Laboratory data

## CoO
Measured results
melting point: 2080 K

## Er (hcp)
Measured results
melting point: 1793 K

## NaTh2(AsO4)3 (incongruent)
Measured results
melting point: 1623 K

## AlP (F-43m, sphalerite, under equilibrium phosphorus vapour pressure)
Measured results
melting point: 2820 K

## CuF2
Measured results
melting point: 1109 K

## Ni3S2
Measured results
melting point: 1081 K

## Be
Measured results
melting point: 1551 K

## Pt (cubic)
Measured results
melting point: 2045 K